Experimental results

InAs (undoped bulk, 298 K) by measurement -> electron mobility 40000 cm²/(V s)
SnO2 (film, 5.8e+20 carriers per cm³, F-doped, spray-pyrolysed polycrystalline film, 380 nm) by measurement -> electron mobility 16 cm²/(V s)
Al0.087Ga0.913As (film, n-type, OMVPE epitaxial layer, Hall, 77 K) by measurement -> electron mobility 28000 cm²/(V s)
GaAs (n-type, low field, approximate) by measurement -> electron mobility 8000 cm²/(V s)
In2O3 (film, doped with 1 wt% Hf oxide (target), sputtered at 150 C, polycrystalline, before annealing, Hall) by measurement -> electron mobility 50.7 cm²/(V s)
SnS2 (n-type, Hall) by measurement -> electron mobility 18 cm²/(V s)
GaAs (film, 7.4e+16 carriers per cm³, n-type, Si-doped epitaxial layer, 77 K) by measurement -> electron mobility 5450 cm²/(V s)
GaN (Hall, 500 K) by measurement -> electron mobility 350 cm²/(V s)
CdS (highest experimental value, Hall, 300 K) by measurement -> electron mobility 350 cm²/(V s)
InSb (typical bulk value, 298 K) by measurement -> electron mobility 78000 cm²/(V s)
In0.52Ga0.48As (film, bulk layer, not intentionally doped, Hall, 300 K) by measurement -> electron mobility 9700 cm²/(V s)
Al0.22Ga0.78N (film, 1e+16 carriers per cm³, approximate value, unintentionally doped n-type, Hall) by measurement -> electron mobility 100 cm²/(V s)
Si (guide value, pure material, 300 K) by measurement -> electron mobility 1500 cm²/(V s)
ZnGeN2 (film, highest among MOCVD films on sapphire, unintentional n-type 2e18-2e19 cm-3, Hall, 298 K) by measurement -> electron mobility 17 cm²/(V s)
In2O3 (film, 3.3e+21 carriers per cm³, Sn-doped (10 wt% SnO2), degenerate n-type, pulsed laser deposited on flat glass, Hall, 298 K) by measurement -> electron mobility 10.6 cm²/(V s)
InSb (undoped, low field) by measurement -> electron mobility 70000 cm²/(V s)
Cd0.3Hg0.7Te (2e+14 carriers per cm³, n-type, undoped, THM-grown, 77 K) by measurement -> electron mobility 60000 cm²/(V s)
ZnO (n-type, as-grown by CVT, peak mobility, Hall, 70 K) by measurement -> electron mobility 358 cm²/(V s)
SnO2 (film, 2.5e+20 carriers per cm³, F-doped, 0.74% F:Sn, sprayed coating, DC electrical, 298 K) by measurement -> electron mobility 31.2 cm²/(V s)
CdTe (F-43m, zincblende, intrinsic, 300 K) by measurement -> electron mobility 1000 cm²/(V s)
CuInTe2 (I-42d, chalcopyrite, n-type) by measurement -> electron mobility 200 cm²/(V s)
AlAs (300 K) by measurement -> electron mobility 280 cm²/(V s)
Si (amorphous, film, hydrogenated a-Si:H, free-carrier mobility) by measurement -> electron mobility 13.6 cm²/(V s)
SnO2 (film, 3.5e+20 carriers per cm³, F-doped, sprayed on Pyrex at 600 C) by measurement -> electron mobility 45 cm²/(V s)